Laboratory data

formula, source, core-level binding energy [eV]
"Pt (5p3/2, for Pt)", experimental, 51.7
"Pb (5d5/2, for Pb)", experimental, 18
"PbF2 (Pb 4f7/2, for Pb)", experimental, 138.8
"Pd (3d5/2, for Pd)", experimental, 335.7
"SrO (film, 3d5/2, for Sr)", experimental, 132.4
"TiO2 (2p3/2, for Ti)", experimental, 458.4
"Hf (4s, for Hf)", experimental, 538
"Ta (4s, for Ta)", experimental, 563
"Ca (2s, for Ca)", experimental, 439
"W (4p1/2, for W)", experimental, 489
"Na2MoO4(H2O)2 (3d3/2, referenced to C 1s = 290.0 eV, for Mo)", experimental, 241.9
"Po (4s, for Po)", experimental, 995
"PrBa0.5Sr0.5Co2O5 (Pm-3m, cubic perovskite, 2p1/2, Co3+ component; oxygen content 5+delta; one value for Ba-deficient series x=0-0.08, for Co)", experimental, 792.5
"SnO (3d3/2, C 1s read at 286.3 eV, for Sn)", experimental, 495.8
"Ir (4d5/2, for Ir)", experimental, 295
"Al (1s, relative to Fermi level, for Al)", experimental, 1559.5
"Al (2s, for Al)", experimental, 118
"In (3s, for In)", experimental, 827.2
"In (3d5/2, for In)", experimental, 443.83
"MoO2 (Mo 3d5/2, for Mo)", experimental, 229.1
"Pd2Si (2p3/2, for Si)", experimental, 99.72
"Fe3O4 (powder, Fe 2p1/2, commercial powder, surface partly oxidised, for Fe)", experimental, 724.1
"Tl (O5 (5d5/2), for Tl)", experimental, 13
"AlF3 (R-3c, powder, α, 2s, charge reference C 1s 285 eV, for Al)", experimental, 121.6
"Mg (film, 2p, bulk component of metallic Mg overlayer on Alq3, for Mg)", experimental, 49.6
"W (O3, for W)", experimental, 37
"Al (film, Al 2p, sputtered film under native oxide, for Al)", experimental, 72.92
"C3N4 (powder, graphitic (g-C3N4), N 1s, sp2 nitrogen C-N=C, for N)", experimental, 398.6
"TiO2 (Ti 2p3/2, for Ti)", experimental, 459.1
"Sr2FeMoO6 (powder, double perovskite, 3d5/2, Mo6+ component, unannealed, slightly oxygen-deficient, for Mo)", experimental, 232.51
"Pd0.138Ag0.862 (3d5/2, for Pd)", experimental, 334.8
"Ta (5p3/2, for Ta)", experimental, 32.7